Values from experiment

Task: give the experimental result for V3Ni (Pm-3n, A15).
Answer: unit cell a = 4.708 Å

Q: What unit cell has been measured for (UO2)(SeO4) (α)?
A: a = 6.909 Å, b = 5.525 Å, c = 13.318 Å.

Q: What unit cell has been measured for AuCu (P4/mmm, L1_0, small primitive tetragonal cell)?
A: a = 2.82 Å.

Task: give the experimental result for NiGa (Pm-3m, B2).
Answer: unit cell a = 2.886 Å

Task: give the experimental result for Mg(NH2BH3)2(NH3) (monoclinic).
Answer: unit cell a = 8.882 Å, b = 8.947 Å, c = 8.07 Å

Task: give the experimental result for ZnO (P63mc, powder, wurtzite, quenched from 1200 C, in ZnO/ZnFe2O4 mixture from natural sphalerite).
Answer: unit cell a = 3.25 Å, c = 5.204 Å

Task: give the experimental result for HoRu4B4 (I41/acd, powder, LuRu4B4 type, body-centred tetragonal).
Answer: unit cell a = 7.44 Å, c = 14.97 Å

Task: give the experimental result for Sr3Ce(PO4)(CO3)3 (R3m, daqingshanite-(Ce), natural mineral).
Answer: unit cell a = 10.073 Å, c = 9.234 Å

Q: What unit cell has been measured for Ba7Nb3.95Cr0.05MoO20.025 (P-3m1, powder, 7H polytype, 298 K)?
A: a = 5.864 Å, c = 16.539 Å.

Task: give the experimental result for Mn (Fm-3m, γ (fcc), above 1079 °C).
Answer: unit cell a = 3.86 Å

Q: What unit cell has been measured for MoSe2 (trigonal prismatic coordination)?
A: a = 3.288 Å.

Q: What unit cell has been measured for LaNi4.6Al0.4H5?
A: a = 5.343 Å.

Q: What unit cell has been measured for EuFeO3 (orthorhombic)?
A: b = 5.598 Å.

Task: give the experimental result for CeZn (Pm-3m, CsCl type).
Answer: unit cell a = 3.704 Å

Q: What unit cell has been measured for Cr2(MoO4)3 (powder, orthorhombic, Sc2(WO4)3 type, 673 K)?
A: a = 9.258 Å, b = 12.732 Å, c = 9.177 Å.

Task: give the experimental result for Dy3TlC (Pm-3m, perovskite).
Answer: unit cell a = 4.88 Å